| compound | monoclinic angle β [°], measured |
|---|---|
| NaCa2Fe4Al3Si6O22(OH)2 (ferro-pargasite, 298 K) | 105.3 |
| CaBePO4(OH) (hydroxylherderite, P21/a setting) | 90.02 |
| Cs3BiCl6 (monoclinic, subcell, superstructure reflections neglected) | 99.7 |
| VO2 (VO2(B), metastable phase) | 106.6 |
| Zn0.84Mg0.16Fe(SO4)2(OH)(H2O)7 (zincobotryogen, 293 K) | 100.08 |
| Co(IO3)2(H2O)4 | 99.78 |
| CaFeF5 (CaFeF5 type) | 110.49 |
| Mg5(CO3)4(OH)2(H2O)4 (hydromagnesite) | 114.6 |
| NH4CuCl3 | 96.47 |
| LaMo5O8 (powder) | 109.05 |
| Ca5(AsO3OH)2(AsO4)2(H2O)4 (sainfeldite) | 97 |
| FeEr4S7 (Y5S7 type) | 105.61 |